Values from experiment

| formula | Debye temperature [K], measured |
|---|---|
| CeCu2Si2 (approximate) | 200 |
| Nb0.16Zr0.64B2 (P6/mmm, polycrystal, AlB2 type, arc-melted, not annealed, calorimetric) | 920 |